{"formula": "PbTiO3 (film, at 550 nm, 298 K)", "source": "measured", "refractive index": 2.75}
{"formula": "Na3AlF6 (at 589 nm, cryolite, least principal value)", "source": "measured", "refractive index": 1.338}
{"formula": "KI (at 30000 nm)", "source": "measured", "refractive index": 1.56}
{"formula": "SiO2 (amorphous, at 3370 nm, fused silica, 299 K)", "source": "measured", "refractive index": 1.4099}
{"formula": "Ca2Mg5Si8O22(OH)2 (at 589 nm, tremolite, monoclinic, greatest principal value)", "source": "measured", "refractive index": 1.625}
{"formula": "NaGaOCO3(H2O) (at 589 nm, greatest principal value)", "source": "measured", "refractive index": 1.574}
{"formula": "Fe2TiO5 (at 671 nm, pseudobrookite, middle principal value)", "source": "measured", "refractive index": 2.39}
{"formula": "CuCl (F-43m, zincblende, n0)", "source": "measured", "refractive index": 2}
{"formula": "Al(OH)3 (at 589 nm, gibbsite, single listed value)", "source": "measured", "refractive index": 1.57}
{"formula": "Ni (at 400 nm)", "source": "measured", "refractive index": 1.61}
{"formula": "SiO2 (at 589 nm, β-quartz, in the basal plane, 853 K)", "source": "measured", "refractive index": 1.533}
{"formula": "Al2O3 (sapphire, approximate, over main infrared transmission range)", "source": "measured", "refractive index": 1.7}
{"formula": "(NH4)2MoO3F2 (at 589 nm, least principal value)", "source": "measured", "refractive index": 1.668}
{"formula": "BeAl2O4 (at 589 nm, least principal value)", "source": "measured", "refractive index": 1.746}
{"formula": "Ba0.54Sr0.46Nb2O6 (at 532.1 nm, along c)", "source": "measured", "refractive index": 2.311}
{"formula": "KGeOPO4 (at 589 nm, greatest principal value)", "source": "measured", "refractive index": 1.6732}